Al63.5Cu24.5Fe12 (3/2 approximant) was studied experimentally, and its Debye temperature equals 583 K.
As measured, MgO (measured at about half the Debye temperature) is found to have a Debye temperature of 946 K.